Values from experiment

- W (pure tungsten filament, Richardson constant A = 72 A/cm2 K2): work function (lab-measured) 4.52 eV
- Ta: work function (lab-measured) 4.1 eV